Values from experiment

compound & method & melting point [°C] \\
\hline
CeB6 (cubic) & experiment & 2550 \\
GaSb & experiment & 712 \\
TiMn2 (Laves phase, congruent) & experiment & 1320 \\
PbClF (tetragonal) & experiment & 601 \\